| composition | Curie temperature [°C], measured |
|---|---|
| Fe7S8 (ferrimagnetic ordering, printed as Neel temperature) | 330 |
| Fe4N (Pm-3m, γ') | 480 |
| Rh2Mn5Bi4 (face-centred cubic) | -7 |
| Ni (approximate representative value) | 360 |
| Ba3Zn2Fe24O41 (Z-type hexagonal ferrite) | 360 |
| Fe0.8803Si0.1197 (bcc) | 702 |
| Ba2FeReO6 (ordered perovskite) | 43 |
| Mn0.58Zn0.42Fe2O4 (ceramic, spinel) | 150 |
| Co0.3Zn0.7Fe2O4 | 82 |
| Ni (purity above 98%) | 360 |
| Mn0.56Sb0.44 (P63/mmc, NiAs type) | 90 |
| Fe0.87Ga0.13 (approximate) | 720 |
| Eu3Fe5O12 (garnet) | 293 |
| Fe0.717Al0.283 (16 wt% Al, approximate composition) | 350 |
| Fe4N (powder, fcc) | 490 |
| Li0.8375Zn0.025Fe1.2875Mn0.02Ti0.7Al0.15O4 (ceramic) | 188 |
| Fe3O4 (spinel) | 590 |
| PtCo (77 wt% Pt, 23 wt% Co) | 480 |
| Ni0.6Fe2.4O4 (Fd-3m, spinel) | 580 |
| Mn0.45Cu0.10Al0.45 (Pm-3m, kappa phase (CsCl type)) | 133 |
| CuFe2O4 | 450 |
| Sr2FeReO6 (perovskite) | 128 |
| Fe0.938Si0.062 (3.2 wt% Si, grain-oriented alloy) | 745 |
| Mg1.3Fe1.4Sn0.3O4 (Fd-3m, spinel, slowly cooled) | 79 |